According to lab measurements, Zr (273 K) has a heat capacity of 25.3 J/(mol K).
In the laboratory, UO3 (298 K) shows a heat capacity of 84.86 J/(mol K).
According to lab measurements, PbCO3 (cerussite, 293.65 K) has a heat capacity of 87 J/(mol K).
In the laboratory, Cu (electrolytic, 298 K) shows a heat capacity of 24.5 J/(mol K).
In the laboratory, CuSO4(H2O) (P-1, 298.15 K) shows a heat capacity of 134 J/(mol K).
According to lab measurements, Na2SO4(H2O)10 has a heat capacity of 574 J/(mol K).
According to lab measurements, Na2S2O3(H2O)5 (solid) has a heat capacity of 372 J/(mol K).
According to lab measurements, Tb (α, 300 K) has a heat capacity of 27.3 J/(mol K).
According to lab measurements, CrB (298.15 K) has a heat capacity of 35.8 J/(mol K).
In the laboratory, KH2PO4 (I-42d, tetragonal) shows a heat capacity of 102 J/(mol K).
According to lab measurements, Ti2O3 (298.15 K) has a heat capacity of 95.8 J/(mol K).
In the laboratory, K (298.15 K) shows a heat capacity of 29.96 J/(mol K).